Ti (polycrystal, β, low-activation-energy term of two-exponential fit, for Fe, 1193 to 1923 K) by measurement -> diffusion prefactor D0 0.008 cm²/s
W (for W, 2900 to 3600 K) by measurement -> diffusion prefactor D0 43 cm²/s
SiO2 (amorphous, representative literature value, for Si) by measurement -> diffusion prefactor D0 300 cm²/s
Fe0.9V0.1 (α, chemical interdiffusion, for V, 1223 to 1523 K) by measurement -> diffusion prefactor D0 1.1 cm²/s
GaAs (with Q = 0.80 eV, for Ag) by measurement -> diffusion prefactor D0 0.0004 cm²/s
Mg (P63/mmc, polycrystal, hcp, for Mg, 741 to 824 K) by measurement -> diffusion prefactor D0 1 cm²/s
CsI (for Na, 641 to 866 K) by measurement -> diffusion prefactor D0 78.3 cm²/s
Ge (for Cu, 623 to 1023 K) by measurement -> diffusion prefactor D0 0.004 cm²/s
Si (intrinsic diffusion conditions, for Ga) by measurement -> diffusion prefactor D0 3.6 cm²/s
Zn (hexagonal, for Zn, in the basal plane) by measurement -> diffusion prefactor D0 0.58 cm²/s
U (α, for U, 853 to 923 K) by measurement -> diffusion prefactor D0 0.002 cm²/s
Cu (for H, 723 to 1198 K) by measurement -> diffusion prefactor D0 0.011 cm²/s
Eu (for Eu) by measurement -> diffusion prefactor D0 1 cm²/s
Cu (for Ga) by measurement -> diffusion prefactor D0 0.55 cm²/s
Ti (for H, 923 to 1273 K) by measurement -> diffusion prefactor D0 0.0057 cm²/s
Ti (beta, second of two exponential terms, for Mn, 1203 to 1923 K) by measurement -> diffusion prefactor D0 4.3 cm²/s
Fe (Im-3m, α (bcc), for Co) by measurement -> diffusion prefactor D0 0.4 cm²/s
Ni50.6Al49.4 (Pm-3m, B2, for In) by measurement -> diffusion prefactor D0 20 cm²/s
Fe (Fm-3m, fcc, for Fe) by measurement -> diffusion prefactor D0 0.49 cm²/s
Si (intrinsic, implanted or low-concentration predeposited source, for As) by measurement -> diffusion prefactor D0 22.9 cm²/s
Cu (for Cu) by measurement -> diffusion prefactor D0 0.36 cm²/s
Cd (hcp, for Cd, in the basal plane, 420 to 587 K) by measurement -> diffusion prefactor D0 0.18 cm²/s
PbSiO3 (just below melting point, for Pb) by measurement -> diffusion prefactor D0 85 cm²/s
Co0.0003Ni0.9997 (polycrystal, contains 0.1-0.2% Mg, for Ni, 1423 to 1663 K) by measurement -> diffusion prefactor D0 1.39 cm²/s